Reported measurements

- UO4(H2O)2: density (experimental) 4.51 g/cm³
- Be3Al2Si6O18 (beryl, heliodor): density (experimental) 2.69 g/cm³
- NH2SO3H (298 K): density (experimental) 2.126 g/cm³
- Al4SiO8 (mullite, white fused mullite, 75.6% Al2O3): density (experimental) 3.05 g/cm³